Reported measurements

Mn0.98Cr0.02 by measurement -> Néel temperature 73.2 K
HoBa2Cu3O6.8 (powder, Ho ordering) by measurement -> Néel temperature 0.14 K
MnF2 (tetragonal) by measurement -> Néel temperature 67.6 K
CoF2 (P42/mnm, rutile, approximate) by measurement -> Néel temperature 38 K
Cr0.989V0.011 by measurement -> Néel temperature 229.9 K
EuFe2As2 (Eu sublattice ordering, approximate) by measurement -> Néel temperature 20 K
MnF2 (approximate) by measurement -> Néel temperature 67 K
V3Se4 by measurement -> Néel temperature 16 K
TbFeO3 (Fe sublattice ordering) by measurement -> Néel temperature 650 K
NaOsO3 (perovskite) by measurement -> Néel temperature 410 K
LaFeO3 (Pnma, distorted perovskite, canted antiferromagnet with weak ferromagnetism) by measurement -> Néel temperature 743 K
CePd2Si2 (ambient pressure) by measurement -> Néel temperature 10 K